Ni (Fm-3m, film, fcc, typical, obliquely evaporated recording film) was studied experimentally, and its saturation magnetisation equals 0.5 T. Fe0.513Co0.487 (50 wt% Co, 298 K) was studied experimentally, and its saturation magnetisation equals 2.5 T. As measured, Y2.07Gd0.9Dy0.03Fe5O12 (polycrystal, garnet, 298 K) is found to have a saturation magnetisation of 0.12 T. As measured, Mn3.85Ni0.15N (film, epitaxial film on SrTiO3(001), 298 K) is found to have a saturation magnetisation of 0.033 T.